Measured properties

NdFe4As12 (Curie-Weiss fit between 20 and 37 K) was studied experimentally, and its Curie-Weiss temperature equals 13.6 K. As measured, UN (modified Curie-Weiss fit with temperature-independent term, data to 1000 K) is found to have a Curie-Weiss temperature of -160 K. As measured, GdNiGe (Pnma, TiNiSi type) is found to have a Curie-Weiss temperature of -10 K. As measured, EuS (fit 16-300 K) is found to have a Curie-Weiss temperature of 16 K.